- CdS (287 K): thermal conductivity (experimental) 15.9 W/(m K)
- BeO (ceramic, commercial substrate, 298 K): thermal conductivity (experimental) 260 W/(m K)
- Pb (solid at its melting point): thermal conductivity (experimental) 30 W/(m K)
- TiN (film, 293 K): thermal conductivity (experimental) 20.1 W/(m K)
- Au (373 K): thermal conductivity (experimental) 295.6 W/(m K)
- Pb (99.9% pure, 293 K): thermal conductivity (experimental) 33 W/(m K)
- Al2O3 (R-3c, sapphire, along 36 deg to c, 77 K): thermal conductivity (experimental) 1100 W/(m K)
- BiCuSeO (polycrystal, 298 K): thermal conductivity (experimental) 1 W/(m K)
- LiCaAlF6 (P-31c, Cr3+-doped laser crystal, along a): thermal conductivity (experimental) 4.58 W/(m K)
- SiO2 (amorphous, fused silica, 298 K): thermal conductivity (experimental) 1.376 W/(m K)
- Cu2O (cuprite, 163 K): thermal conductivity (experimental) 7.76 W/(m K)
- KF (polycrystal, pressed at 8,000 atm, 83 K): thermal conductivity (experimental) 23.4 W/(m K)